Measured properties

- LaCl3 (hexagonal, in the basal plane, 293 K): static permittivity (measured) 8.45
- Pb0.86La0.14(Zr0.65Ti0.35)0.965O3 (ceramic, PLZT 14/65/35): static permittivity (measured) 1450
- TiO2 (P42/mnm, rutile, at 10 MHz, along c, 298 K): static permittivity (measured) 160
- GaSb (300 K): static permittivity (measured) 15.7
- ZnS (F-43m, sphalerite): static permittivity (measured) 8.32
- Ba3ZnNb2O9 (ceramic, at 9.5 GHz): static permittivity (measured) 41.1
- TiTe3O8 (ceramic, microwave, about 5 GHz, over 95% dense): static permittivity (measured) 50
- TiTe3O8 (ceramic, cubic, microwave frequency, dense single-phase ceramic): static permittivity (measured) 50
- Ba11Nb8TiO33 (ceramic, at microwave frequency): static permittivity (measured) 43.5
- Al2O3 (amorphous, film, RF magnetron sputtered): static permittivity (measured) 9.96
- Fe2O3 (hematite, mineral): static permittivity (measured) 25
- Ba2InTaO6 (ceramic, microwave frequency): static permittivity (measured) 37.2